Experimental results

Sr3AlAs3 (orthorhombic, from X-ray cell, 200 K) by measurement -> density 4.29 g/cm³
SiO2 (α-quartz, high-temperature form, stable above 573 C) by measurement -> density 2.533 g/cm³
NaMg2CrSi3O10 (P-1, krinovite, calculated from X-ray cell) by measurement -> density 3.46 g/cm³
MgAl2(PO4)2(OH)2(H2O)8 (gordonite, triclinic) by measurement -> density 2.23 g/cm³
Mg2(CO3)Cl(OH)(H2O)2.5 (chlorartinite) by measurement -> density 1.84 g/cm³
KB6 (cubic) by measurement -> density 2.28 g/cm³
Cr2O3 (eskolaite) by measurement -> density 5.225 g/cm³
TmFe10Mo2 (I4/mmm, ThMn12 type, theoretical density from lattice constants) by measurement -> density 8.8114 g/cm³
SrI2(H2O)6 (hexagonal) by measurement -> density 2.67 g/cm³
Cs2Al2Si4O12(H2O) (pollucite) by measurement -> density 2.9 g/cm³
LiH (cubic) by measurement -> density 0.77 g/cm³
W (wire, printed as specific gravity) by measurement -> density 19.3 g/cm³
NaAl(SO4)2(H2O)12 (soda alum) by measurement -> density 1.68 g/cm³
UAl3 (theoretical density) by measurement -> density 6.8 g/cm³
MgAl2O4 (Fd-3m, spinel, natural gem crystal) by measurement -> density 3.59 g/cm³
Th3P4 by measurement -> density 8.56 g/cm³
SbI3 (yellow) by measurement -> density 4.77 g/cm³
K2Si4O9 (amorphous) by measurement -> density 2.387 g/cm³
Na3Li3Fe2F12 (Ia-3d, powder, garnet, experimental density, not X-ray) by measurement -> density 2.995 g/cm³
Ce (Fm-3m, ccp, 298 K) by measurement -> density 6.774 g/cm³
LiMg2Zn3 (P63/mmc, MgNi2-type superstructure) by measurement -> density 4.03 g/cm³
K2O(ZnO)4(CrO3)4(H2O)3 by measurement -> density 3.46 g/cm³
Pt0.823Ru0.177 (from specific gravity) by measurement -> density 19.8 g/cm³
Cs2Mo3O10(H2O) (orthorhombic, 293 K) by measurement -> density 4 g/cm³